[lab-measured] HoCrO3 (canted structure, for Cr): ordered moment = 2.94 μB
[lab-measured] CeAs (at T = 0, for Ce): ordered moment = 0.68 μB
[lab-measured] Ca0.85Sr0.15CuO2 (tetragonal, well below Neel temperature, for Cu): ordered moment = 0.51 μB
[lab-measured] Fe4N (Pm-3m, γ', Fe(I) corner site, neutron or hyperfine field, for Fe): ordered moment = 2.98 μB
[lab-measured] LaVO3 (P21/c, monoclinic, for V): ordered moment = 1.3 μB
[lab-measured] Ho (approximate, conical structure, for Ho): ordered moment = 9.7 μB
[lab-measured] TbFe2Si2 (for Tb): ordered moment = 7.9 μB
[lab-measured] TbAu2Si2 (for Tb): ordered moment = 8.7 μB
[lab-measured] TbVO3 (orthorhombic perovskite, for V): ordered moment = 1.3 μB
[lab-measured] FePd3 (ordered alloy, for Pd, 300 K): ordered moment = 0.3 μB
[lab-measured] La0.6Sr0.4FeO2.830 (powder, quenched from 1300 C, for Fe, 298 K): ordered moment = 3.26 μB
[lab-measured] Cr (Im-3m, bcc, spin-density-wave state, for Cr): ordered moment = 0.62 μB
[lab-measured] YMn2Ge2 (for Mn): ordered moment = 2.95 μB
[lab-measured] YBa2Cu3O6.15 (powder, approximate, Cu in CuO2 planes, for Cu): ordered moment = 0.6 μB
[lab-measured] YMnO3 (powder, hexagonal, for Mn, 10 K): ordered moment = 3.3 μB
[lab-measured] Fe2SiO4 (Pnma, olivine, Fe II site, for Fe): ordered moment = 3.9 μB